{"formula": "InAs0.2Sb0.8 (cubic, melt-grown and zone refined)", "source": "lab-measured", "unit cell": "a = 6.41 Å"}
{"formula": "LiI", "source": "lab-measured", "unit cell": "a = 6 Å"}
{"formula": "Ni3Sn4 (Ni3Sn4 type)", "source": "lab-measured", "unit cell": "a = 12.378 Å"}
{"formula": "Tc2P3 (Tc2As3 type)", "source": "lab-measured", "unit cell": "a = 6.266 Å, b = 6.325 Å, c = 7.683 Å"}
{"formula": "LaMg2Ni (MgCuAl2 type)", "source": "lab-measured", "unit cell": "a = 4.223 Å, b = 10.303 Å, c = 8.36 Å"}
{"formula": "Cu2S (P63/mmc, β-chalcocite, high-temperature phase, stable above 105 °C)", "source": "lab-measured", "unit cell": "a = 3.959 Å, c = 6.784 Å"}
{"formula": "ErRh1.1Sn3.6 (cubic, approximate composition)", "source": "lab-measured", "unit cell": "a = 13.725 Å"}
{"formula": "Gd3I3Si (I4132)", "source": "lab-measured", "unit cell": "a = 12.052 Å"}
{"formula": "Na2Ta4O11 (hexagonal)", "source": "lab-measured", "unit cell": "a = 6.208 Å, c = 36.659 Å"}
{"formula": "BaMg2 (P63/mmc, MgZn2 type (C14))", "source": "lab-measured", "unit cell": "a = 6.663 Å"}
{"formula": "CuSmS2 (monoclinic, unique axis c)", "source": "lab-measured", "unit cell": "b = 6.79 Å, c = 7.1 Å"}
{"formula": "BaMnF6 (powder, BaGeF6 type)", "source": "lab-measured", "unit cell": "a = 7.35 Å, c = 7.09 Å"}
{"formula": "ZrCo2 (Fd-3m, C15)", "source": "lab-measured", "unit cell": "a = 6.9 Å"}
{"formula": "Ga (orthorhombic A11, 293 K)", "source": "lab-measured", "unit cell": "b = 4.52 Å, c = 7.66 Å"}
{"formula": "Sn3Mn11 (P63/mmc, Ni3Sn type)", "source": "lab-measured", "unit cell": "a = 5.65 Å, c = 4.53 Å"}
{"formula": "BiI3 (BiI3 type)", "source": "lab-measured", "unit cell": "a = 7.5 Å, c = 20.68 Å"}
{"formula": "BaAl4 (I4/mmm, BaAl4 type)", "source": "lab-measured", "unit cell": "a = 4.566 Å"}
{"formula": "Co2.8Cr0.2O4 (Fd-3m, spinel)", "source": "lab-measured", "unit cell": "a = 8.11 Å"}
{"formula": "CuCd2GaSe4 (cubic)", "source": "lab-measured", "unit cell": "a = 5.8 Å"}
{"formula": "Fe14BCe2H4.4 (tetragonal)", "source": "lab-measured", "unit cell": "a = 8.93 Å, c = 12.326 Å"}
{"formula": "C (film, graphitic surface layer (turbostratic graphene), grown on C-face SiC in UHV at 1500 C)", "source": "lab-measured", "unit cell": "a = 2.465 Å"}
{"formula": "TmCrB4 (298 K)", "source": "lab-measured", "unit cell": "a = 5.893 Å, b = 11.4 Å, c = 3.412 Å"}
{"formula": "KSH (Fm-3m, NaCl type, 443 K)", "source": "lab-measured", "unit cell": "a = 6.6 Å"}
{"formula": "Ni6S5 (orthorhombic)", "source": "lab-measured", "unit cell": "a = 11.22 Å, b = 16.56 Å, c = 3.27 Å"}
{"formula": "Ti2Ru2.8Ir2.2B3 (P4/mbm, 298 K)", "source": "lab-measured", "unit cell": "a = 9.03 Å, c = 2.855 Å"}
{"formula": "HCl (cubic, solid above -174.7 C)", "source": "lab-measured", "unit cell": "a = 5.45 Å"}
{"formula": "La0.5Ca0.5MnO3 (powder, orthorhombic perovskite)", "source": "lab-measured", "unit cell": "a = 5.423 Å, b = 7.632 Å, c = 5.415 Å"}
{"formula": "Pb9Sb8S21 (semseyite)", "source": "lab-measured", "unit cell": "b = 11.936 Å"}
{"formula": "Ag2Ba6MnSn4S16 (cubic)", "source": "lab-measured", "unit cell": "a = 14.706 Å"}
{"formula": "Cu3PS4 (powder)", "source": "lab-measured", "unit cell": "a = 7.268 Å, b = 6.325 Å, c = 6.068 Å"}
{"formula": "Cu2SiS3 (hexagonal (wurtzite), high-temperature modification)", "source": "lab-measured", "unit cell": "a = 3.684 Å"}
{"formula": "HfMo2O8 (powder, monoclinic (β))", "source": "lab-measured", "unit cell": "a = 11.426 Å, b = 7.91 Å, c = 7.446 Å"}